Reported measurements

compound & method & magnetic order \\
\hline
Cu0.5Fe2.5O4 (Fd-3m, polycrystal, spinel, quenched from 1150 °C) & experiment & ferrimagnetic \\
FePS3 (C2/m, zigzag-chain spin arrangement) & experiment & antiferromagnetic \\
FeO (low-temperature form, rhombohedrally distorted NaCl type, iron-deficient Fe1-xO) & experiment & antiferromagnetic \\
MnCo1.012Ge0.988 (Pnma, polycrystal, TiNiSi type) & experiment & ferromagnetic \\
Gd2Fe14B & experiment & ferrimagnetic \\
Mn3ZnN (antiperovskite) & experiment & antiferromagnetic \\
BaFe18O27 (W-type) & experiment & ferrimagnetic \\
Pt3Mn (annealed, atomically ordered) & experiment & ferromagnetic \\
Er0.9Pr0.1 (polycrystal) & experiment & ferromagnetic \\
DyVO4 (zircon type, orthorhombically distorted below 14 K) & experiment & antiferromagnetic \\
La2CuO4 (orthorhombic, slightly oxygen-deficient, La2CuO4-y) & experiment & antiferromagnetic \\
GdSi2 (bulk) & experiment & antiferromagnetic \\
La0.7Ca0.3MnO3 (metallic below Curie temperature) & experiment & ferromagnetic \\
Ce0.8La0.2Ru2Si2 (I4/mmm, ThCr2Si2 type, incommensurate sinusoidal, squaring below about 2 K) & experiment & antiferromagnetic \\
HoCu2Si2 (I4/mmm, ThCr2Si2 type) & experiment & antiferromagnetic \\
TbCoSn (Pnma, TiNiSi type) & experiment & antiferromagnetic \\
Zn0.989Fe0.011O (film, sputtered film on Al2O3 (0001), hysteresis at room temperature, 298 K) & experiment & ferromagnetic \\
La2CuO3.97 (Cmce, powder, orthorhombic (Cmca)) & experiment & antiferromagnetic \\
Y2CoRuO6 & experiment & ferrimagnetic \\
Fe0.2Cu0.8 (fcc, nanocrystalline metastable alloy) & experiment & ferromagnetic \\
CeMn2Ge2 & experiment & ferromagnetic \\
Rb2MnCl4 (I4/mmm, K2NiF4 type, moments along [001]) & experiment & antiferromagnetic \\
La0.60Sr0.40MnO3 (film, epitaxially strained on SrTiO3 (001)) & experiment & ferromagnetic \\
Pt3Fe & experiment & antiferromagnetic \\
Nd0.5Sr0.5MnO3 (charge-ordered low-temperature state, ferromagnetic at higher temperature) & experiment & antiferromagnetic \\
Co3AlC0.5 (E2_1') & experiment & ferromagnetic \\
TbMo6S8 (Chevrel phase) & experiment & antiferromagnetic \\
Mn3Rh (cubic, noncollinear) & experiment & antiferromagnetic \\
PuAsTe (P4/nmm, ZrSiS type) & experiment & ferromagnetic \\
U0.5Y0.5Sb (Type I structure) & experiment & antiferromagnetic \\
CuCr2O4 (non-collinear triangular structure) & experiment & ferrimagnetic \\
YBa2Cu3O6 (moments on Cu(2) sites only, 1.3 K) & experiment & antiferromagnetic \\